composition, source, linear thermal expansion coefficient [10⁻⁶/K]
CdAu (600 K), experimental, 19.7
"Ca2Al2FeSi3O12(OH) (epidote, in (010) plane, perpendicular to principal axis III, along principal axis I, 298 K)", experimental, 10.25
"Cu0.787Ni0.213 (polycrystal, 293 to 383 K)", experimental, 15.5
"SiO2 (α-tridymite, 293 to 873 K)", experimental, 14.4